Laboratory data

formula	activation energy of diffusion (measured) [kJ/mol]
Sb (for Sb)	165
Ag (for In, 1043 to 1213 K)	174.97
Mn0.02Zr0.98 (polycrystal, for Mn, 1173 to 1473 K)	104.6
ZnSe (for Cu, 470 to 840 K)	64
Ni (interdiffusion, 0-0.7 at.% Al, for Al, 1373 to 1553 K)	268
Ag0.7Zn0.3 (polycrystal, for Zn, 773 to 973 K)	147.4
Ni (self-diffusion, for Ni)	288
U0.27Zr0.73 (polycrystal, for Zr, 1173 to 1338 K)	190.5